Laboratory data

Measurements on BN (at 100 Hz, 283 K) yield a static permittivity of 4.15.

Measurements on KH2AsO4 (constant strain, in the basal plane) yield a static permittivity of 53.